According to lab measurements, Dy (electrical conductivity, 298 K) has a resistivity of 91 μΩ cm. In the laboratory, Pb (solid at the melting point, 600.6 K) shows a resistivity of 49 μΩ cm. In the laboratory, Cr shows a resistivity of 13 μΩ cm. In the laboratory, Cu0.955Ge0.045 (annealed at 980 C for 24 h, 77 K) shows a resistivity of 15 μΩ cm.